Experiments find that La2Rh5B4 has a unit cell of a = 5.515 Å, b = 9.964 Å, c = 11.343 Å. Experiment gives (NH4)5Mo2Cl9(H2O) a unit cell of a = 10.528 Å, b = 13.219 Å, c = 13.129 Å. Experiment gives MnTa2O6 (columbite) a unit cell of a = 14.454 Å. Experiments find that La2O2SO4 (orthorhombic) has a unit cell of c = 13.74 Å. Experiment gives MgC2 (tetragonal) a unit cell of a = 3.92 Å, c = 5.02 Å. Experiments find that Cu2CdSiSe4 (orthorhombic, low-temperature modification) has a unit cell of a = 7.979 Å. Experiment gives Nd2O3 (P-3m1, hexagonal La2O3 type, 299 K) a unit cell of a = 3.831 Å, c = 5.991 Å. Experiment gives Cs2SO4 (Na2SO4(I) type, high-temperature hexagonal phase) a unit cell of a = 6.41 Å, c = 8.84 Å. Experiment gives Fe (α, from fit to thermal expansion data, at 0 C, 273 K) a unit cell of a = 2.866 Å. Experiment gives RhSb2 a unit cell of a = 6.57 Å. Experiment gives CsInSnS4 (α, orthorhombic) a unit cell of a = 18.014 Å, b = 7.624 Å, c = 12.433 Å. Experiment gives Y4(SiO4)3 (Ia-3d) a unit cell of a = 11.92 Å. Experiment gives La0.8Sr0.2Ga0.8Mg0.2O3 (Pm-3m, cubic perovskite, oxygen-deficient, O3-delta) a unit cell of a = 3.915 Å. Experiments find that Sm3Ga5O12 (Ia-3d, garnet) has a unit cell of a = 12.437 Å. Experiment gives Ba3Al2P4 (orthorhombic, 200 K) a unit cell of a = 7.254 Å, b = 11.542 Å, c = 11.577 Å. Experiment gives CrB (orthorhombic) a unit cell of b = 7.8 Å. Experiment gives Pu (alpha, 298 K) a unit cell of a = 6.182 Å, b = 4.826 Å, c = 10.956 Å. Experiment gives Th3N4 (hexagonal) a unit cell of a = 3.87 Å, c = 27.39 Å. Experiments find that Rb3As (P63/mmc, Na3As type) has a unit cell of a = 6.052 Å, c = 10.73 Å. Experiments find that CoU3O10 (pseudo-hexagonal, alpha-UO3 type pseudo-cell, 1/4 formula unit) has a unit cell of a = 3.79 Å, c = 4.08 Å. Experiment gives Tl2Ca2Ba2Cu3O10 (I4/mmm, pseudo-tetragonal cell) a unit cell of a = 3.9 Å. Experiment gives Fe2MnSi (Fm-3m, L2_1) a unit cell of a = 5.671 Å. Experiment gives NdOF (PbCl2 type, metastable, made at high pressure) a unit cell of a = 3.84 Å, b = 6.28 Å, c = 6.93 Å. Experiment gives Ca10(SiO4)3(SO4)3F2 (P63/m, ellestadite-F) a unit cell of a = 9.442 Å, c = 6.94 Å.